Fe3Ga4 (incongruent) | lab-measured | melting point 906 °C
Mg2Al4Si5O18 (cordierite) | lab-measured | melting point 1460 °C
CuO (monoclinic) | lab-measured | melting point 1330 °C
SO3 (β) | lab-measured | melting point 30 °C
Pd0.4Ag0.6 | lab-measured | melting point 1220 °C
SmF2 (cubic) | lab-measured | melting point 1420 °C
Cd4GeSe6 (monoclinic, incongruent) | lab-measured | melting point 863 °C
Cu2S | lab-measured | melting point 1120 °C
ScC | lab-measured | melting point 1800 °C
Zr5Si3 | lab-measured | melting point 2210 °C
K2Au2Ge2Se6 (monoclinic) | lab-measured | melting point 574 °C
P2O5 | lab-measured | melting point 563 °C